Reported measurements

NiH0.5 (298 K) by measurement -> formation enthalpy -2.2 kJ/mol
MgCO3 by measurement -> formation enthalpy -1119 kJ/mol
CaCO3 (trigonal) by measurement -> formation enthalpy -1207 kJ/mol
CdCO3 (R-3c, otavite, 298.15 K) by measurement -> formation enthalpy -749.1 kJ/mol